Measured properties

Si (n-type, highest reported value, with NiSi) | experimental | Schottky barrier for electrons 0.75 eV